BeTe
Band gap: 2.8 eV

NbBe12
Band gap: 0 eV